Laboratory data

- ZrB2 (293 K): heat capacity (experimental) 12 cal/(mol K)
- HfC0.968 (350 ppm Zr, uncorrected, 298.15 K): heat capacity (experimental) 8.955 cal/(mol K)
- CaCO3: heat capacity (experimental) 20.52 cal/(mol K)
- Zn3N2 (298.15 K): heat capacity (experimental) 26 cal/(mol K)